The band gap in CsCdDySe3 amounts to about 2.57 eV.

Cs2MgGe3Se8's band gap is approximately 2.04 eV.

The valence and conduction bands of cesium oxide are separated by around 2.0 eV.

Cesium tin chloride has a band gap of around 2.8 eV.